formula	diffusion coefficient (experimental) [cm²/s]
Li0.7Ni0.8Co0.15Al0.05O2 (film, chemical diffusion, maximum versus Li content, for Li)	1e-10
Be (P63/mmc, α, hcp, for Be, in the basal plane, 1370 K)	5.34e-07
Co1.19Fe1.81O4 (spinel, self-diffusion, for Fe, 1403 K)	2.2e-11
Si (for Al, 1673 K)	2e-10
Co1.21Fe1.79O4 (self-diffusion, depends on oxygen pressure, for Co, 1353 K)	4e-11
Cu0.72Zn0.28 (for Zn, 1093 K)	4.6e-09
Cu0.345Zn0.655 (I-43m, γ, D8_2 cubic, 65.3-65.7 at% Zn, from interdiffusion and marker movement, for Zn, 648 K)	1.4e-08
AgBr (for Na, 573 K)	2.3e-09
Ti0.9515Zr0.0485 (bcc, impurity diffusion, for Mo, 1473 K)	5.04e-09
Si (for H, 1473 K)	0.00021
ZnMo6S8 (chemical diffusion coefficient, in aprotic electrolyte, for Zn, 300 K)	1.5e-09
Si (for C, 1473 K)	3.3e-11
V (for H, 473 K)	0.0001
ZnSe (Se-rich anneal, at 5e18 Ga per cm3, for Ga, 1023 K)	4e-12
Cu0.954In0.046 (intrinsic diffusion coefficient, for Cu, 949 K)	4.6e-11
Zr (P63/mmc, polycrystal, α, fast component, grains favourably oriented, for Co, 917.15 K)	1.4e-08